Measured properties

[measured] In (A6): heat capacity = 26.7 J/(mol K)
[measured] Pt (1858 data): heat capacity = 26.4 J/(mol K)
[measured] NaH2PO4 (298 K): heat capacity = 117 J/(mol K)
[measured] B2O3 (298 K): heat capacity = 62.93 J/(mol K)
[measured] TiBr3 (R-3, 298.15 K): heat capacity = 101.7 J/(mol K)
[measured] CrCl2 (298 K): heat capacity = 71.24 J/(mol K)
[measured] BaCO3 (298 K): heat capacity = 86 J/(mol K)
[measured] NaCl (rock salt, 273 K): heat capacity = 49.8 J/(mol K)